Laboratory data

In0.53Ga0.47As (majority carrier, 298 K) | measured | hole mobility 300 cm²/(V s)
Si (majority carrier, lightly doped, 300 K) | measured | hole mobility 380 cm²/(V s)